Values from experiment

[measured] NaSbF3NO3(H2O) (Pbca, orthorhombic, shortest of three, for Sb-F): bond length = 1.92 Å
[measured] FeP4 (C2221, orthorhombic high-pressure, average, P atoms with two P neighbours, for P-P): bond length = 2.266 Å